What is the energy gap of CsOs2O6? It has none, as it is a metal. Mg0.27Zn0.73O is known to have an energy gap of around 3.92 eV.